Reported measurements

compound, source, melting point [°C]
GdCl3 (approximate), experimental, 609
AgI, experimental, 550
P (cubic P4), experimental, 44
NaI, experimental, 659.3
"ZnO (P63mc, wurtzite)", experimental, 1960
CsI (Na-doped scintillator), experimental, 621
LaS, experimental, 2300
Ir0.25Pt0.75 (solidus), experimental, 1845
CsCaF3, experimental, 1079
"Sc2SiO5 (C2/c, monoclinic C2/c)", experimental, 1920
UB12, experimental, 2232
ThSe (stoichiometric), experimental, 1880